According to lab measurements, Na2UCl6 (298 K) has a formation enthalpy of -442 kcal/mol.

In the laboratory, CsOH (298 K) shows a formation enthalpy of -100 kcal/mol.

In the laboratory, Ta5Si3 (298 K) shows a formation enthalpy of -75 kcal/mol.

In the laboratory, Mg3Si2O5(OH)4 (serpentine, 298 K) shows a formation enthalpy of -1040 kcal/mol.

According to lab measurements, FeS2 (298 K) has a formation enthalpy of -41 kcal/mol.

In the laboratory, Na2B4O7 (crystalline, 298 K) shows a formation enthalpy of -778 kcal/mol.

In the laboratory, CdO (Fm-3m, NaCl structure) shows a formation enthalpy of -61 kcal/mol.

In the laboratory, MgF2 (P42/mnm, rutile type, 298 K) shows a formation enthalpy of -268 kcal/mol.

In the laboratory, MnI2 (298 K) shows a formation enthalpy of -59 kcal/mol.

According to lab measurements, Mg2Ca (298 K) has a formation enthalpy of -9.7 kcal/mol.

According to lab measurements, SnO (298 K) has a formation enthalpy of -67 kcal/mol.

In the laboratory, MnS2 (Pa-3, pyrite, 298 K) shows a formation enthalpy of -49 kcal/mol.

According to lab measurements, CoCl2(H2O)1 (298.15 K) has a formation enthalpy of -147 kcal/mol.

In the laboratory, ZnTe (298 K) shows a formation enthalpy of -28 kcal/mol.

According to lab measurements, AlF3 (298 K) has a formation enthalpy of -356 kcal/mol.

According to lab measurements, ScCl3 (298 K) has a formation enthalpy of -221 kcal/mol.

In the laboratory, FeSe0.96 (298 K) shows a formation enthalpy of -16 kcal/mol.

According to lab measurements, SrF2 (Fm-3m, CaF2 type, 298 K) has a formation enthalpy of -291 kcal/mol.

According to lab measurements, Tm(IO3)3 (298 K) has a formation enthalpy of -328 kcal/mol.

According to lab measurements, IrO2 (298 K) has a formation enthalpy of -58 kcal/mol.

In the laboratory, ThO2 (291 K) shows a formation enthalpy of -294 kcal/mol.

According to lab measurements, FeSe1.14 (298 K) has a formation enthalpy of -16 kcal/mol.

In the laboratory, UO3 (298 K) shows a formation enthalpy of -292 kcal/mol.

In the laboratory, NiP2 (298 K) shows a formation enthalpy of -34 kcal/mol.